Measured properties

- La0.5Ca0.5MnO3 (P21/m, CE-type, ferromagnetic zigzag chains coupled antiferromagnetically): magnetic order (measured) antiferromagnetic
- Ba2Zn2Fe12O22 (Y-type hexaferrite): magnetic order (measured) ferrimagnetic
- K2ReCl6 (Fm-3m): magnetic order (measured) antiferromagnetic
- YCrO3 (powder, orthorhombic, 5 K): magnetic order (measured) antiferromagnetic
- AmAs: magnetic order (measured) antiferromagnetic
- YBa2Cu3O6.15 (powder, Cu in CuO2 planes): magnetic order (measured) antiferromagnetic
- Zn0.9Mn0.1O (film, grown at 650 C, 0.1 Torr oxygen): magnetic order (measured) ferromagnetic
- LuMn2Ge2: magnetic order (measured) antiferromagnetic
- PrMnO3 (A-type): magnetic order (measured) antiferromagnetic
- NdNi2Si2: magnetic order (measured) antiferromagnetic
- Mn5Si3 (P63/mcm, hexagonal): magnetic order (measured) antiferromagnetic
- NH4CoF3 (canted, weak ferromagnetism): magnetic order (measured) antiferromagnetic
- CaCu3Fe4O12: magnetic order (measured) ferrimagnetic
- FeTe (bicollinear order, wavevector (1/2,1/2)pi): magnetic order (measured) antiferromagnetic
- Fe1.068Te (P21/m, monoclinic, collinear double-stripe, low-temperature phase): magnetic order (measured) antiferromagnetic
- LaMnO3 (orthorhombic perovskite, A-type, ferromagnetic ab planes coupled antiferromagnetically along c): magnetic order (measured) antiferromagnetic
- Pr0.67Sr0.33MnO3: magnetic order (measured) ferromagnetic
- Fe2O3 (α, below the Morin transition, spins along c): magnetic order (measured) antiferromagnetic
- (NH3)K3C60 (powder): magnetic order (measured) antiferromagnetic
- EuCd2Sb2: magnetic order (measured) antiferromagnetic
- Tb2O2Bi (pristine, no excess oxygen): magnetic order (measured) antiferromagnetic
- Ca3Fe2(Fe1.5V1.5)O12 (Ia-3d, ceramic, garnet): magnetic order (measured) ferrimagnetic
- Tb (hexagonal, lowest-temperature phase): magnetic order (measured) ferromagnetic
- NdB4 (P4/mbm, UB4 type): magnetic order (measured) antiferromagnetic